Measured properties

| formula | Curie-Weiss temperature [K], lab-measured |
|---|---|
| MnSe2 | -483 |
| Pb0.923Mn0.077Se (Curie-Weiss fit with diamagnetic host term) | -4.4 |
| TbNi2B2C (along a) | 16 |
| MnCo0.96Zr0.04Ge (P63/mmc, hexagonal Ni2In-type) | 280 |
| ScMn6Ge6 | 500 |
| TbNi2B2C (along c) | -60 |
| BiCr0.3Ga0.7O3 (R3c) | -73 |
| Pb0.964Gd0.036Te (Fm-3m, NaCl structure, n-type, Curie-Weiss fit over 20-200 K) | -1.5 |
| MnP (fit above 291.5 K) | 312 |
| Ho2Fe3Si5 (P4/mnc, Sc2Fe3Si5 type) | 0.3 |
| Pr2O2Bi (polycrystal) | -25.1 |
| CeB6 (fit 80-300 K) | -76 |
| MnSe (F-43m, β, zincblende) | -444 |
| CeAg2Si2 | -36 |
| DyCu2In (Fm-3m, L2_1 (Heusler)) | -21 |
| MnO | -461 |
| CuMg0.5Mn1.5O4 (spinel, treated at 700 C in N2, cooled very slowly) | 75 |
| Dy2Fe3Si5 (P4/mnc, Sc2Fe3Si5 type) | -11.4 |
| Ag0.934Mn0.066 (approximate high-temperature Curie-Weiss fit, 693 to 953 K) | 95 |
| Pr2B5 (P21/c) | 14 |
| Pr0.9Co4Sb10.2Sn1.8 (Im-3, filled skutterudite) | -9.7 |
| TbH2.10 | -7 |
| Fe0.13Au0.87 (approximate, spin-glass alloy) | 17 |
| K2MnF5(H2O) (P21/m) | -295 |